Ti0.643Nb0.357 (Im-3m, β (bcc), straight-line Arrhenius fit, for Ti) by measurement -> activation energy of diffusion 2.56 eV
Fe (fcc, for Ni) by measurement -> activation energy of diffusion 2.7753 eV
Si (intrinsic, D normalised by p/ni, for B, 883 to 1083 K) by measurement -> activation energy of diffusion 3.45 eV
ZnSe (maximum Se2 pressure, for Se, 1273 to 1423 K) by measurement -> activation energy of diffusion 2.7 eV
Si (low dopant concentration, for As, 1373 to 1623 K) by measurement -> activation energy of diffusion 4.2 eV
SiO2 (amorphous, silica glass, molecular diffusion, for H2) by measurement -> activation energy of diffusion 0.4515 eV
W (bcc, mean of literature values, for C) by measurement -> activation energy of diffusion 2 eV
Ge (vacancy-assisted, for Ge, 1073 K) by measurement -> activation energy of diffusion 3 eV